Experimental results

formula, source, ordered moment [μB]
"K2MnF4 (for Mn, 4.2 K)", experimental, 4.54
CeAg2Ge2 (for Ce), experimental, 1.5
"Ho (ferromagnetic component only, low-temperature conical phase, for Ho, along c)", experimental, 2.1
"CoBr2 (P-3m1, for Co, 4.2 K)", experimental, 2.86
"NiMn (P4/mmm, L1_0, for Mn)", experimental, 3.8
"NiO (form factor extrapolated to forward direction, for Ni)", experimental, 1.81
"Mn3Zn0.96N (polycrystal, antiperovskite, M_PTE phase, Mn I site, for Mn, 80 K)", experimental, 2.433
"MnTe2 (Pa-3, cubic, for Mn, 4.2 K)", experimental, 5
"DyNi2B2C (staggered ordered moment, for Dy, in the basal plane)", experimental, 8.5
"ErFeO3 (Pnma, for Er, 1.25 K)", experimental, 5.8
"Mn2Sb (Cu2Sb type, Mn I site, antiparallel to Mn II, for Mn)", experimental, 2.13
"YbBa2Cu3O7 (powder, for Yb, along b)", experimental, 1.44
"Y2Co14B (site 8j1, for Co)", experimental, 1.53
"Ho3Fe5O12 (Ia-3d, powder, garnet, octahedral a site, for Fe, 4.2 K)", experimental, 4.01
"Fe4N (perovskite type, Fe(f) site, for Fe)", experimental, 2
"ZnV2O4 (spinel, approximate, below Néel temperature, for V)", experimental, 0.6
"Y2Fe14B (4c site, for Fe)", experimental, 1.95
"NpFe2Si2 (I4/mmm, ThCr2Si2 type, for Np)", experimental, 1.5
"YCo2Fe2B (6i site, for Co, 300 K)", experimental, 0.6
"Ni0.99Cr0.01 (in 57.3 kOe, for Ni, 4.2 K)", experimental, 0.57
"Y(Mn0.7Fe0.3)12 (I4/mmm, 8j site, average over Mn and Fe, for Mn/Fe, 78 K)", experimental, 1.36
YMn2Si2 (for Mn), experimental, 2.4
"Cr2As (P4/nmm, Cu2Sb type, site M(II), for Cr)", experimental, 1.34
"TbMo6S8 (Chevrel phase, maximum ordered moment, for Tb, along [111])", experimental, 8.28
"ErBa2Cu3O6.87 (YBa2Cu3O7 type, extrapolated to 0 K, for Er)", experimental, 4.4
"CeIn3 (cubic, for Ce)", experimental, 0.65
"NdVO3 (distorted perovskite, for V, 4.2 K)", experimental, 1.2
"GaFeO3 (Pna21, Pc2_1n, Fe1 site, for Fe)", experimental, 3.9
"MnI2 (hexagonal, for Mn)", experimental, 4.6
"MnTe (P63/mmc, NiAs type, for Mn)", experimental, 5
"CeSb (for Ce, 4.2 K)", experimental, 2.1
"Y2Fe14B (8j2 site, for Fe, 4.2 K)", experimental, 2.8